Band-gap energy
- barium lithium fluoride (LiBaF₃): 9.8 eV
- NaSb₃F₁₀: 5.0 eV